[measured] HfSiO4 (I41/amd, zircon type (hafnon), synthetic): unit cell = c = 5.964 Å
[measured] K7Th6F31 (R-3): unit cell = c = 10.449 Å
[measured] VC (face-centred cubic): unit cell = a = 4.182 Å
[measured] Ca6Zr19O44 (ϕ2, rhombohedral): unit cell = a = 18.331 Å, c = 17.711 Å
[measured] Tl2Ca2Ba2Cu3O10 (2223): unit cell = c = 35.8 Å
[measured] ThB2O5 (monoclinic): unit cell = a = 11.554 Å, b = 6.937 Å, c = 10.256 Å
[measured] Lu3Al5O12 (Ia-3d, ceramic, garnet, lightly Ce-doped, about 0.013 Ce per formula unit): unit cell = a = 11.89 Å
[measured] Ho5B2C7 (tetragonal): unit cell = a = 7.981 Å, c = 12.145 Å
[measured] Cs3Ta5O14 (orthorhombic): unit cell = a = 26.219 Å
[measured] C12Ca(NH3)2 (graphite intercalation compound, stacking repeat distance): unit cell = c = 6.62 Å
[measured] TmN (Fm-3m, NaCl type): unit cell = a = 4.802 Å
[measured] Na3.12Sr2.88Al0.94Nb0.06P4 (hexagonal): unit cell = a = 9.374 Å, c = 7.385 Å